Laboratory data

Al0.965Zn0.035 (interdiffusion, for Zn, 723 to 881 K) by measurement -> activation energy of diffusion 121 kJ/mol
Ni (for H) by measurement -> activation energy of diffusion 42 kJ/mol
Cu (for Be, 973 to 1348 K) by measurement -> activation energy of diffusion 196 kJ/mol
Fe0.9Pd0.1 (polycrystal, for Pd, 1373 to 1523 K) by measurement -> activation energy of diffusion 278.8 kJ/mol